| Material | E_g (eV) |
|---|---|
| LaNiPO | 0 |
| Al0.44In0.56P | 2.33 |